Measured properties

formula & method & hole mass [m_e] \\
\hline
InSb (heavy holes, 300 K) & experiment & 0.43 \\